Laboratory data

- U4Ga20Pd11 (U4Ga20Ni11 type): monoclinic angle β (experimental) 124.72 °
- CsGaHP3O10 (monoclinic, second of two monoclinic modifications): monoclinic angle β (experimental) 111.99 °
- MgCa2(CO3)2(B(OH)4)2(H2O)4 (carboborite): monoclinic angle β (experimental) 116.64 °
- Pr2(SO4)3(H2O)8: monoclinic angle β (experimental) 102.98 °
- Sn2P2S6 (monoclinic): monoclinic angle β (experimental) 91.19 °
- Pb8Al4Si8O20(SO4)2(CO3)4(OH)8 (kegelite): monoclinic angle β (experimental) 91 °
- Na2CaMg5Si8O22(OH)2 (richterite, 298 K): monoclinic angle β (experimental) 104.3 °
- Pb4FeSb6S14 (jamesonite, monoclinic, short axis is a): monoclinic angle β (experimental) 91.89 °
- RbVBP2O8(OH) (monoclinic): monoclinic angle β (experimental) 102.08 °
- Sr2SiO4 (β, monoclinic, labelled high-temperature form): monoclinic angle β (experimental) 92.64 °
- Er2(SO4)3(H2O)8 (monoclinic): monoclinic angle β (experimental) 101.94 °
- Sr2Al(AsO4)2(OH) (grandaite): monoclinic angle β (experimental) 112.55 °
- Rb4Si2S6 (monoclinic): monoclinic angle β (experimental) 125.15 °
- TlFeSe2 (monoclinic): monoclinic angle β (experimental) 118.52 °
- FeAl2(SO4)4(H2O)22 (halotrichite, approximate): monoclinic angle β (experimental) 101 °
- Ca2B6O11(H2O)13 (inyoite): monoclinic angle β (experimental) 114 °
- V5S8 (F2/m setting): monoclinic angle β (experimental) 91.45 °
- K3Co(CN)6 (monoclinic): monoclinic angle β (experimental) 107.33 °
- ZrO2 (monoclinic): monoclinic angle β (experimental) 99.31 °
- Sr2Cu(BO3)2 (α): monoclinic angle β (experimental) 116.98 °
- CrCl3(H2O)6 ([Cr(H2O)4Cl2]Cl·2H2O isomer): monoclinic angle β (experimental) 94.1 °
- Cu4NiSi2S7 (monoclinic): monoclinic angle β (experimental) 98.72 °
- MgSO4(H2O)4 (leonhardtite, 298 K): monoclinic angle β (experimental) 90.85 °
- KNH2 (monoclinic): monoclinic angle β (experimental) 95.8 °
- Ho2Si2O7 (powder, type D (monoclinic)): monoclinic angle β (experimental) 95.72 °
- MgSO4(H2O)4 (leonhardite, monoclinic): monoclinic angle β (experimental) 90.85 °
- PbWO4 (raspite): monoclinic angle β (experimental) 107.63 °
- (O2)Mn2F9: monoclinic angle β (experimental) 102.3 °
- RbCuCl3 (γ, monoclinic, 4.2 K): monoclinic angle β (experimental) 91.93 °
- Nb31O77F (monoclinic): monoclinic angle β (experimental) 91.92 °
- Pb(UO2)(V2O7): monoclinic angle β (experimental) 91.74 °
- Cs2Pd3S4 (monoclinic): monoclinic angle β (experimental) 120.6 °